Measurements on Cd2Fe2F6S (Fd-3m, pyrochlore) yield a unit cell of a = 10.895 Å.
Measurements on SiO2 (P41212, α-cristobalite, 296 K) yield a unit cell of a = 4.971 Å, c = 6.928 Å.
By experiment, one obtains for ZnO (P63mc, film, wurtzite, nanogranular sputtered film annealed at 700 C) a unit cell of a = 3.251 Å, c = 5.211 Å.
By experiment, one obtains for Mn1.4Fe0.6SiS4 (orthorhombic) a unit cell of a = 12.651 Å, b = 7.361 Å, c = 5.899 Å.
Measurements on TaAl3 (I4/mmm, D0_22, enlarged cell, a is sqrt2 times conventional) yield a unit cell of a = 5.433 Å.
By experiment, one obtains for Ce (Fm-3m, dense fcc (low-temperature), below 100 K) a unit cell of a = 4.82 Å.
By experiment, one obtains for Cs2Hg3Ge2S8 (triclinic) a unit cell of a = 7.808 Å, b = 9.164 Å, c = 6.612 Å.
Measurements on Pt3U (P63/mmc, D0_19) yield a unit cell of a = 5.752 Å, c = 4.889 Å.
Measurements on CsB5H8O12 (P21/c setting) yield a unit cell of a = 11.584 Å, b = 7.174 Å, c = 13.959 Å.
Measurements on LiI (Fm-3m, NaCl structure, 298 K) yield a unit cell of a = 6.012 Å.
By experiment, one obtains for In(H2O)2(BP2O8)(H2O) (hexagonal) a unit cell of c = 15.87 Å.
Measurements on TlTm3C (Pm-3m, cubic antiperovskite) yield a unit cell of a = 4.802 Å.